Experimental results

Zr (α, along c, 673 K) was studied experimentally, and its linear thermal expansion coefficient equals 11.72 10⁻⁶/K.

V3Si (Pm-3n, A15, Cr3Si type) was studied experimentally, and its linear thermal expansion coefficient equals 8 10⁻⁶/K.

As measured, Al6Si2O13 (mullite, along a) is found to have a linear thermal expansion coefficient of 4.5 10⁻⁶/K.

As measured, ZrSiO4 (I41/amd, zircon, along a, 293 to 1293 K) is found to have a linear thermal expansion coefficient of 3.4 10⁻⁶/K.

As measured, Lu2(MoO4)3 (orthorhombic, along a, 298 to 1073 K) is found to have a linear thermal expansion coefficient of -8.69 10⁻⁶/K.

As measured, Si3N4 (whisker, 293 to 1273 K) is found to have a linear thermal expansion coefficient of 3.4 10⁻⁶/K.

As measured, Au (Fm-3m, fcc, 273 to 373 K) is found to have a linear thermal expansion coefficient of 14 10⁻⁶/K.

Sm (in the basal plane, 297 K) was studied experimentally, and its linear thermal expansion coefficient equals 9.6 10⁻⁶/K.